Arsenic(III) oxide is a wide-gap material. Its forbidden gap is around 4.0 eV.

Arsenic is a narrow-gap material. Its forbidden gap is around 0.3 eV.